Measured properties

Experiment gives Cu2HgSnSe4 (congruent) a melting point of 710 °C.
Experiments find that Au0.899Pt0.101 (solidus) has a melting point of 1100 °C.
Experiment gives Pb a melting point of 326 °C.
Experiment gives CsOH a melting point of 342 °C.
Experiment gives NH4HSO4 a melting point of 146 °C.
Experiment gives Pt3Si (incongruent) a melting point of 900 °C.
Experiment gives PuF3 (hexagonal, tysonite type) a melting point of 1425 °C.
Experiment gives ZrO2 (cubic, approximate value) a melting point of 2710 °C.
Experiment gives (PNCl2)7 a melting point of -18 °C.
Experiment gives VC (Fm-3m, B1) a melting point of 2684 °C.
Experiments find that S has a melting point of 110 °C.
Experiment gives FeGe2 (I4/mcm, CuAl2 type) a melting point of 866 °C.
Experiments find that Bi12TiO20 (sillenite) has a melting point of 880 °C.
Experiment gives PuFe2 (Fd-3m, C15) a melting point of 1240 °C.
Experiment gives KCuZnS2 (tetragonal) a melting point of 915 °C.
Experiments find that Na2V12O31 has a melting point of 652 °C.
Experiments find that Nb3Ge (cubic) has a melting point of 1910 °C.
Experiments find that Ta2C (hexagonal close-packed, incongruent, melts with decomposition) has a melting point of 3400 °C.
Experiments find that Na4B2O5 has a melting point of 641 °C.
Experiments find that AgBr (bromargyrite) has a melting point of 430 °C.
Experiments find that RbI3 (rhombic) has a melting point of 190 °C.
Experiments find that TaC (Fm-3m, NaCl type) has a melting point of 3980 °C.
Experiments find that Pb3GeO5 has a melting point of 740 °C.
Experiment gives CrCl3(H2O)6 (rhombic) a melting point of 90 °C.
Experiments find that SiO2 (tridymite) has a melting point of 1680 °C.
Experiment gives Se (form stable at room temperature) a melting point of 217 °C.
Experiment gives Cr2O3 a melting point of 2432 °C.
Experiments find that BaZnO2 (approximate, on heating in oxygen, sample with minor BaO and ZnO) has a melting point of 1150 °C.
Experiments find that NaAlSiO4 (α-carnegieite) has a melting point of 1527 °C.
Experiment gives MnO (nonstoichiometric Mn1±xO) a melting point of 1842 °C.
Experiment gives SrBPO5 (incongruent) a melting point of 1092 °C.
Experiments find that CuGaSe2 (incongruent) has a melting point of 1040 °C.